Values from experiment

formula	melting point (measured) [°C]
NaMnO4(H2O)3	36
MgSO4	1120